Laboratory data

Fe0.65Ni0.35 (fcc, Invar, 36% Ni taken as wt%) by measurement -> magnetic order ferromagnetic
Lu2NiMnO6 by measurement -> magnetic order ferromagnetic
PrBa2Cu3O7 (orthorhombic) by measurement -> magnetic order antiferromagnetic
Fe2O3 (hematite, weak spontaneous magnetization above low-temperature magnetic transition) by measurement -> magnetic order antiferromagnetic
Pb3Fe2WO9 by measurement -> magnetic order antiferromagnetic
Mn5(OH)4(VO4)2 (C2/m, reppiaite, canted) by measurement -> magnetic order antiferromagnetic
Fe0.70Ni0.15Cr0.15 (fcc) by measurement -> magnetic order antiferromagnetic
Co0.5Pd0.5F2 (P42/mnm, rutile) by measurement -> magnetic order antiferromagnetic
Nd3Ga5O12 (Ia-3d, garnet) by measurement -> magnetic order antiferromagnetic
PrBa2Cu3O6.9 (ceramic, orthorhombic, Pr sublattice) by measurement -> magnetic order antiferromagnetic
Gd3S4 (metallic, composition approximate) by measurement -> magnetic order ferromagnetic
Mn2Ga (I4/mmm, D022) by measurement -> magnetic order ferrimagnetic
KFe11O17 by measurement -> magnetic order antiferromagnetic
Fe0.65Ni0.35 (fcc, weak itinerant) by measurement -> magnetic order ferromagnetic
Co0.25Fe0.75S2 by measurement -> magnetic order ferromagnetic
CoF2 (P42/mnm, rutile, spins along c axis) by measurement -> magnetic order antiferromagnetic
Nd0.85K0.15MnO3 (Pnma, ceramic) by measurement -> magnetic order ferromagnetic
Er1.99Gd1.01Ga0.22Fe4.78O12 (Ia-3d, garnet) by measurement -> magnetic order ferrimagnetic
Pr0.65Sr0.25Ca0.1MnO3 (Pnma, polycrystal, orthorhombic perovskite) by measurement -> magnetic order ferromagnetic
GdAsO4 by measurement -> magnetic order antiferromagnetic
NiF2 (with weak ferromagnetism) by measurement -> magnetic order antiferromagnetic
Ho3Au9Sb by measurement -> magnetic order antiferromagnetic
Pr0.45Sr0.55MnO3 (A-type layered) by measurement -> magnetic order antiferromagnetic
Gd23Fe68Co9 (film) by measurement -> magnetic order ferrimagnetic